Experimental results

[experimental] TiC (298 K): Poisson's ratio = 0.24
[experimental] Pb (polycrystal, cast rod): Poisson's ratio = 0.446
[experimental] BaF2 (adiabatic, Hill average of single-crystal elastic constants, 298 K): Poisson's ratio = 0.309
[experimental] SrMoO4 (Hill average from single-crystal elastic constants, 298 K): Poisson's ratio = 0.278
[experimental] InAs (along [100]): Poisson's ratio = 0.35
[experimental] LiF (treated as isotropic solid): Poisson's ratio = 0.187
[experimental] Si (isotropic-solid value): Poisson's ratio = 0.218
[experimental] W: Poisson's ratio = 0.278